Laboratory data

SiO2 (quartz, anhydrous, gas exchange, for O) | experimental | activation energy of diffusion 53 kcal/mol
Ag0.92Au0.08 (for Ag, 927 to 1218 K) | experimental | activation energy of diffusion 45 kcal/mol
CaAl2Si4O12(H2O)6 (chabazite, molecular water in zeolite pores, for H2O) | experimental | activation energy of diffusion 8.7 kcal/mol
Zr (β, chemical diffusion, for C, 1173 to 1533 K) | experimental | activation energy of diffusion 27 kcal/mol
Zr (apparent, interdiffusion at pure Zr limit, approximate, Zr contains 2 at.% Hf, for Nb, 1718 to 1963 K) | experimental | activation energy of diffusion 50 kcal/mol
Mo (polycrystal, for U, 2073 to 2373 K) | experimental | activation energy of diffusion 76 kcal/mol
Ti (polycrystal, beta, low-energy term of two-exponential fit, for Nb, 1273 to 1873 K) | experimental | activation energy of diffusion 39 kcal/mol
Fe0.96Sb0.04 (chemical interdiffusion, for Sb, 1053 to 1223 K) | experimental | activation energy of diffusion 53 kcal/mol